formula	density (measured) [g/cm³]
Na2S(H2O)5	1.6